{"formula": "Sn (solid at melting point)", "source": "measured", "mean surface energy [J/m²]": 0.68}
{"formula": "Cu (crystal-vapor, generally at elevated temperature)", "source": "measured", "mean surface energy [J/m²]": 1.7}
{"formula": "Fe (in equilibrium with own vapor, 1673 K)", "source": "measured", "mean surface energy [J/m²]": 2.1}
{"formula": "W (solid, at elevated temperature)", "source": "measured", "mean surface energy [J/m²]": 2.9}
{"formula": "Y2O3 (monoclinic, surface enthalpy)", "source": "measured", "mean surface energy [J/m²]": 2.8}
{"formula": "Nb (high temperature, printed temperature unit doubtful)", "source": "measured", "mean surface energy [J/m²]": 2.1}
{"formula": "Ni0.78Cr0.22 (1333 K)", "source": "measured", "mean surface energy [J/m²]": 2.2}
{"formula": "Ag", "source": "measured", "mean surface energy [J/m²]": 1.3}